{"formula": "Zn4Si2O7(OH)2(H2O) (hemimorphite, single observed shear mode, near a-c plane; along = direction cosines, along [0.817,-0.008,-0.576], 298 K)", "source": "measured", "transverse speed of sound [m/s]": 2943}
{"formula": "Zn4Si2O7(OH)2(H2O) (hemimorphite, single observed shear mode, near a-c plane; along = direction cosines, along [0.939,-0.018,-0.343], 298 K)", "source": "measured", "transverse speed of sound [m/s]": 3175}